Reported measurements

Experiment gives MgO (573 K) a linear thermal expansion coefficient of 13.5 10⁻⁶/K.
Experiments find that Rh (293 to 1273 K) has a linear thermal expansion coefficient of 10.8 10⁻⁶/K.
Experiments find that Lu2(MoO4)3 (orthorhombic, along c, 298 to 1073 K) has a linear thermal expansion coefficient of -7.75 10⁻⁶/K.
Experiments find that Bi (in the basal plane, 303 K) has a linear thermal expansion coefficient of 11.6 10⁻⁶/K.
Experiments find that Al2O3 (ceramic, purity above 99.6%, typical catalogue value, 273 to 1273 K) has a linear thermal expansion coefficient of 8.1 10⁻⁶/K.
Experiments find that FeTe2 (along a, 300 K) has a linear thermal expansion coefficient of 21 10⁻⁶/K.
Experiment gives Re (along c, 80 K) a linear thermal expansion coefficient of 3.87 10⁻⁶/K.
Experiment gives MoB2 (573 to 1173 K) a linear thermal expansion coefficient of 7.7 10⁻⁶/K.
Experiments find that VOBr (FeOCl type, along c, 78 to 300 K) has a linear thermal expansion coefficient of 5 10⁻⁶/K.
Experiments find that LiAlO2 (tetragonal, along c) has a linear thermal expansion coefficient of 15 10⁻⁶/K.
Experiment gives ZnO (in the basal plane, 300 to 673 K) a linear thermal expansion coefficient of 5.5 10⁻⁶/K.
Experiment gives Be (500 K) a linear thermal expansion coefficient of 15.2 10⁻⁶/K.
Experiments find that BeO (ceramic, 1500 K) has a linear thermal expansion coefficient of 12.4 10⁻⁶/K.
Experiments find that LiAlSiO4 (β-eucryptite, along a) has a linear thermal expansion coefficient of 9.2 10⁻⁶/K.
Experiments find that SiO2 (polycrystal, low quartz, 273 to 833 K) has a linear thermal expansion coefficient of 18.6 10⁻⁶/K.
Experiment gives Hg (solid, along c, 158 K) a linear thermal expansion coefficient of 49.8 10⁻⁶/K.